Values from experiment

Measurements on YBa2Cu3O7 (slightly oxygen deficient) yield a superconducting temperature of 93 K.
Measurements on YBa2Cu3O6.47 yield a superconducting temperature of 47 K.
By experiment, one obtains for HoBa2Cu4O8 a superconducting temperature of 80 K.
Measurements on CeCu2Si2 yield a superconducting temperature of 0.51 K.